- Na (298 K): pressure derivative of the bulk modulus (experimental) 3.79
- BN (3-coordinated): pressure derivative of the bulk modulus (experimental) 5.6
- AgCl: pressure derivative of the bulk modulus (experimental) 6.681
- Si: pressure derivative of the bulk modulus (experimental) 4.16
- Cu: pressure derivative of the bulk modulus (experimental) 5.48
- SiO2 (stishovite): pressure derivative of the bulk modulus (experimental) 5
- UAs: pressure derivative of the bulk modulus (experimental) 4.4
- KAl3Si3O10(OH)2 (powder, muscovite, isothermal): pressure derivative of the bulk modulus (experimental) 6.9
- Si (Fd-3m, diamond): pressure derivative of the bulk modulus (experimental) 4.24
- (NO)NO3 (Pna21, ionic nitrosonium nitrate, orthorhombic, Vinet fit, 298 K): pressure derivative of the bulk modulus (experimental) 3.52
- NH4ClO4 (solid, isothermal, Birch-Murnaghan fit with K0 = 12.7 GPa, FC-75 or NaCl medium, 298 K): pressure derivative of the bulk modulus (experimental) 11
- H2 (solid, 4 K): pressure derivative of the bulk modulus (experimental) 7.3